{"formula": "Na (enthalpy of sublimation)", "source": "experimental", "cohesive energy [kcal/mol]": 26.07}
{"formula": "Y (298 K)", "source": "experimental", "cohesive energy [kcal/mol]": 103}
{"formula": "V (heat of atomization, 300 K)", "source": "experimental", "cohesive energy [kcal/mol]": 123}
{"formula": "MgO", "source": "experimental", "cohesive energy [kcal/mol]": 239}
{"formula": "Sn (sublimation enthalpy to monatomic gas, 298.15 K)", "source": "experimental", "cohesive energy [kcal/mol]": 71.99}
{"formula": "SrBr2 (298 K)", "source": "experimental", "cohesive energy [kcal/mol]": 271.8}
{"formula": "Pb (298 K)", "source": "experimental", "cohesive energy [kcal/mol]": 48}
{"formula": "Si (sublimation enthalpy to monatomic gas at 298 K, 298 K)", "source": "experimental", "cohesive energy [kcal/mol]": 108}
{"formula": "CaS (298 K)", "source": "experimental", "cohesive energy [kcal/mol]": 228}
{"formula": "Te (trigonal, sublimation enthalpy to monatomic gas, 298.15 K)", "source": "experimental", "cohesive energy [kcal/mol]": 50.6}
{"formula": "Zr (enthalpy of formation of gaseous atoms, 298 K)", "source": "experimental", "cohesive energy [kcal/mol]": 146}
{"formula": "Ru (sublimation enthalpy at 298 K, 298 K)", "source": "experimental", "cohesive energy [kcal/mol]": 160}
{"formula": "Nb (enthalpy of atomisation at 298 K, 298 K)", "source": "experimental", "cohesive energy [kcal/mol]": 172.4}
{"formula": "Ru (298 K)", "source": "experimental", "cohesive energy [kcal/mol]": 160}
{"formula": "Hf (sublimation enthalpy at 25 C, 298 K)", "source": "experimental", "cohesive energy [kcal/mol]": 146}
{"formula": "Ga (heat of sublimation at 25 C, 298 K)", "source": "experimental", "cohesive energy [kcal/mol]": 65}
{"formula": "Sr (Fm-3m, fcc, enthalpy of atomization at 298 K, 298 K)", "source": "experimental", "cohesive energy [kcal/mol]": 39.1}
{"formula": "Ni (heat of sublimation at melting point)", "source": "experimental", "cohesive energy [kcal/mol]": 99.8}
{"formula": "Os (enthalpy of atomisation at 298 K, 298 K)", "source": "experimental", "cohesive energy [kcal/mol]": 187}
{"formula": "Li (standard enthalpy of formation of gaseous atoms)", "source": "experimental", "cohesive energy [kcal/mol]": 38.4}
{"formula": "Ho (enthalpy of formation of monatomic gas at 0 K, 0 K)", "source": "experimental", "cohesive energy [kcal/mol]": 72.33}
{"formula": "Ge (Fd-3m, diamond, heat of sublimation)", "source": "experimental", "cohesive energy [kcal/mol]": 84}
{"formula": "Cd (heat of sublimation, 298 K)", "source": "experimental", "cohesive energy [kcal/mol]": 27}
{"formula": "NaH (atomization energy per formula unit)", "source": "experimental", "cohesive energy [kcal/mol]": 91.7}
{"formula": "K (heat of sublimation)", "source": "experimental", "cohesive energy [kcal/mol]": 21}
{"formula": "Mg (enthalpy of atomization at 298 K, 298 K)", "source": "experimental", "cohesive energy [kcal/mol]": 35}
{"formula": "Sn (enthalpy of atomisation at 298 K, 298 K)", "source": "experimental", "cohesive energy [kcal/mol]": 72}
{"formula": "Ge (heat of sublimation at the melting point)", "source": "experimental", "cohesive energy [kcal/mol]": 90}
{"formula": "W (sublimation to monatomic vapour, 298 K)", "source": "experimental", "cohesive energy [kcal/mol]": 210}
{"formula": "Pr (enthalpy of sublimation at 298 K, 298 K)", "source": "experimental", "cohesive energy [kcal/mol]": 85}
{"formula": "CeS2", "source": "experimental", "cohesive energy [kcal/mol]": 385.25}
{"formula": "Zn (standard enthalpy of atomisation, 298 K)", "source": "experimental", "cohesive energy [kcal/mol]": 31.2}